Values from experiment

composition	elastic constant C12 (measured) [GPa]
Mg (P63/mmc, hcp, 160 K)	25.85
KBr (adiabatic)	5.4
Ru (P63/mmc, hcp, 298 K)	187.8
CsCl (cubic, 298 K)	8.8
RbCl	6.3
Cd (P63/mmc, hcp, 298 K)	39.6
NaClO3	15
MgAl5.2O8.8 (Fd-3m, spinel, 298 K)	153.7
Cu (298 K)	114.9
Cu0.9842Ga0.0158	119.3